According to lab measurements, Tl0.64K0.36Fe1.83Se2 (I4/mmm, powder, ThCr2Si2 type) has a unit cell of a = 3.88 Å, c = 14.05 Å.
In the laboratory, Cr2Se3 (P63/mmc, NiAs type (B8)) shows a unit cell of a = 3.6 Å, c = 5.77 Å.
In the laboratory, PuC (Fm-3m, NaCl type) shows a unit cell of a = 4.989 Å.
In the laboratory, Mn (Im-3m, bcc, high-temperature phase, above 1143 C) shows a unit cell of a = 3.08 Å.
In the laboratory, HfSe2 shows a unit cell of a = 3.748 Å, c = 6.159 Å.
According to lab measurements, K2TeF4O (orthorhombic) has a unit cell of a = 6.24 Å, b = 13.83 Å, c = 6.46 Å.
According to lab measurements, CrSb (P63/mmc, NiAs type) has a unit cell of a = 4.11 Å, c = 5.44 Å.
According to lab measurements, Be(OH)2 has a unit cell of a = 4.53 Å, b = 4.621 Å, c = 7.048 Å.